{"formula": "PbSO4 (288 K)", "source": "measured", "density [g/cm³]": 6.393}
{"formula": "Zn(OH)2 (ε)", "source": "measured", "density [g/cm³]": 3.05}
{"formula": "Cu2HgGeS4 (high-temperature orthorhombic, calculated from X-ray cell)", "source": "measured", "density [g/cm³]": 5.5185}
{"formula": "CeSi2", "source": "measured", "density [g/cm³]": 5.4}
{"formula": "Hg2Cl2 (tetragonal, 298 K)", "source": "measured", "density [g/cm³]": 7.19}
{"formula": "ZnSe (F-43m, zincblende, theoretical (fully dense))", "source": "measured", "density [g/cm³]": 5.27}
{"formula": "Fe2SiO4 (Pnma, olivine)", "source": "measured", "density [g/cm³]": 4.402}
{"formula": "TiC", "source": "measured", "density [g/cm³]": 4.99}
{"formula": "GdCo2", "source": "measured", "density [g/cm³]": 9.6}
{"formula": "KAgO (I-4, tetragonal, directly measured density)", "source": "measured", "density [g/cm³]": 4.01}
{"formula": "PbAgSb3S6 (andorite, specific gravity, natural mineral from Oruro)", "source": "measured", "density [g/cm³]": 5.377}
{"formula": "NH4HCO3 (Pccn, orthorhombic)", "source": "measured", "density [g/cm³]": 1.58}